As measured, HfO2 (ceramic, monoclinic, at pO2 of 1e-10 bar, for O, 1050 to 1200 K) is found to have an activation energy of ionic conduction of 0.7 eV.
As measured, (ZrO2)0.945(Sc2O3)0.05(CeO2)0.005 (ceramic, approximate value, >98% dense, for O) is found to have an activation energy of ionic conduction of 0.8 eV.